Laboratory data

| formula | static permittivity, measured |
|---|---|
| Y2BaCuO5 (ceramic, at 1 MHz and 10 MHz, sintered density 5.04 g/cm3) | 8.3 |
| Pb0.80Sr0.20Zr0.53Ti0.47O3 (ceramic, poled, constant stress (eps33T), along poling axis) | 1260 |
| Ba8Li2Nb6O24 (polycrystal, H, 298 K) | 37 |
| NaCl (rock-salt) | 5.6 |